Reported measurements

- (NH4)2SnCl6 (cubic, 292 K): elastic constant C11 (measured) 21.7 GPa
- Th (Fm-3m, α, fcc, 240 K): elastic constant C11 (measured) 77.87 GPa
- HgTe (F-43m, zinc blende, 77 K): elastic constant C11 (measured) 58.7 GPa
- Mo (273 K): elastic constant C11 (measured) 463.7 GPa
- Ca3Rh4Sn13 (ternary stannide, 200 K): elastic constant C11 (measured) 139.1 GPa
- Be3Al2(SiO3)6 (beryl, 298 K): elastic constant C11 (measured) 280 GPa
- GaP: elastic constant C11 (measured) 141 GPa
- Hg (rhombohedral, 83 K): elastic constant C11 (measured) 36 GPa